PrMo6Se8 has a band gap of 0 eV. It is a metal.

What is the band gap of Pm? It has none, as it is a metal.